Experiments find that Tl (P63/mmc, hcp, 293 K) has a heat capacity of 26.6 J/(mol K).

Experiment gives TiN (298.15 K) a heat capacity of 37.1 J/(mol K).

Experiments find that Ni (room temperature or 0-100 C mean) has a heat capacity of 25.8 J/(mol K).

Experiments find that Mg (298 K) has a heat capacity of 24.91 J/(mol K).

Experiment gives Pr (P63/mmc, dhcp, 298 K) a heat capacity of 27.2 J/(mol K).

Experiment gives Ca3(AsO4)2 (298.15 K) a heat capacity of 249.8 J/(mol K).

Experiments find that Zn (mean over the range, 273 to 373 K) has a heat capacity of 25.7 J/(mol K).

Experiments find that SrCO3 has a heat capacity of 89.46 J/(mol K).